Laboratory data

In the laboratory, Pb (550 K) shows a Seebeck coefficient of -1.73 μV/K.